Reported measurements

In the laboratory, ZnS (hexagonal, direct, 300 K) shows a band gap of 3.8 eV.

According to lab measurements, ZnS (zincblende, wurtzite, direct, 300 K) has a band gap of 3.6 eV.